[experimental] Cu2CdSnSe4 (I-42m, stannite, 298 K): thermal conductivity = 1.01 W/(m K)
[experimental] SiC (ceramic, α, sintered, under 1% sintering aid, 298 K): thermal conductivity = 125 W/(m K)
[experimental] TiB2 (ceramic, hot-pressed monolithic, approximate value): thermal conductivity = 64 W/(m K)
[experimental] Ti5O (300 to 1100 K): thermal conductivity = 3.95 W/(m K)
[experimental] C (diamond, type IIa, 200 K): thermal conductivity = 4000 W/(m K)
[experimental] W (1600 K): thermal conductivity = 110 W/(m K)
[experimental] CaTiO3 (298 K): thermal conductivity = 4.7 W/(m K)
[experimental] KCl (Fm-3m, 1000 K): thermal conductivity = 1.5 W/(m K)
[experimental] VSi2 (1600 K): thermal conductivity = 25 W/(m K)
[experimental] NbC (ceramic, pressed and sintered, 400 K): thermal conductivity = 14 W/(m K)
[experimental] Ir (1000 K): thermal conductivity = 126 W/(m K)
[experimental] Si3N4 (ceramic, gas pressure sintered 1900 °C 48 h, 2 mol% Yb2O3 + 5 mol% MgSiN2 additives, 298 K): thermal conductivity = 142 W/(m K)
[experimental] SiC (ceramic, probably with about 2 wt% BeO additive, 298 K): thermal conductivity = 270 W/(m K)
[experimental] ZnS (F-43m, cubic, undoped): thermal conductivity = 27 W/(m K)
[experimental] Si0.635Ge0.365 (polycrystal, lattice part, hot pressed, grain size below 5 um): thermal conductivity = 3.1 W/(m K)
[experimental] SiC (1773 K): thermal conductivity = 26.3 W/(m K)